Measured properties

CaWO4 (I41/a, scheelite, 298 K) by measurement -> elastic constant C16 -17 GPa